[measured] SrO (adiabatic): pressure derivative of the bulk modulus = 5.2